{"formula": "Ca6Al2O9(H2O)33 (at 589 nm, in the basal plane)", "source": "measured", "refractive index": 1.475}
{"formula": "K2S2O8 (at 589 nm, least principal value)", "source": "measured", "refractive index": 1.461}
{"formula": "TlMnCl3 (Pm-3m, at 546.1 nm, G0, cubic perovskite, 337 K)", "source": "measured", "refractive index": 1.9527}
{"formula": "As2Se3 (amorphous, at 1560 nm, glass fibre)", "source": "measured", "refractive index": 2.81}